Laboratory data

As measured, Cu2ZnSnS4 (film, 2p3/2, solution-grown film, for S) is found to have a core-level binding energy of 162 eV. As measured, Tm(IO3)3 (4d5/2, for Tm) is found to have a core-level binding energy of 180.1 eV. As measured, Sb (4d, for Sb) is found to have a core-level binding energy of 32 eV. CuO (2p3/2, C1s at 285.0 eV, for Cu) was studied experimentally, and its core-level binding energy equals 933.6 eV. (NH4)4Zn(OH)6Mo6O18(H2O)4 (1s, C 1s = 285 eV, sample at least partially dehydrated, for N) was studied experimentally, and its core-level binding energy equals 402.2 eV. Yb (5s, for Yb) was studied experimentally, and its core-level binding energy equals 52 eV. As measured, Gd (5p, for Gd) is found to have a core-level binding energy of 20 eV. GeO2 (3d, for Ge) was studied experimentally, and its core-level binding energy equals 33 eV. TiO2 (film, O 1s, lower of two fitted components, for O) was studied experimentally, and its core-level binding energy equals 530.1 eV. Tl (5d3/2, for Tl) was studied experimentally, and its core-level binding energy equals 15 eV. Tc (3p3/2, for Tc) was studied experimentally, and its core-level binding energy equals 425 eV. Ra (4d3/2, for Ra) was studied experimentally, and its core-level binding energy equals 636 eV. As measured, SnO (film, tetragonal, 3d5/2, for Sn) is found to have a core-level binding energy of 486.08 eV. La2O3 (film, 3d5/2, surface oxide on La-implanted steel, for La) was studied experimentally, and its core-level binding energy equals 834.8 eV. As measured, PdSO4 (3d5/2, for Pd) is found to have a core-level binding energy of 338.7 eV. TiO2 (film, O 1s, C 1s at 284.8 eV, fibrous layer on Ti, for O) was studied experimentally, and its core-level binding energy equals 529.8 eV.